composition, source, refractive index
ZnS (at 13000 nm), experimental, 2.15
"Li3Na3(AlF6)2 (at 589 nm, cubic)", experimental, 1.3395
"Mg7F2Si3O12 (at 589 nm, middle principal value)", experimental, 1.606
"InAs (at 3444 nm, at the bandgap wavelength)", experimental, 3.52
"H2O (at 535 nm, ice, along c)", experimental, 1.3124
"CdTe (F-43m, at 632 nm, zincblende)", experimental, 2.98
"MgCaB6O11(H2O)6 (at 589 nm, hydroboracite, greatest principal value)", experimental, 1.57
"AlN (P63mc, at 589 nm, wurtzite (B4), along c)", experimental, 2.2
"CdCO3 (R-3c, at 589 nm, calcite type, in the basal plane)", experimental, 1.828
"Al2SiO5 (at 589 nm, sillimanite, middle principal value)", experimental, 1.66
"Cr2O3 (at 589 nm, hexagonal, middle principal value)", experimental, 2.49
Ge (at 620 nm), experimental, 5.59
"MgO (at 1000 nm, Irtran 5 material, 293 K)", experimental, 1.7227
AgBr (infrared ATR material), experimental, 2.23
"CaP2O6 (amorphous, at 589 nm)", experimental, 1.542
"Fe3(AsO4)2(H2O)8 (at 589 nm, symplesite, middle principal value)", experimental, 1.668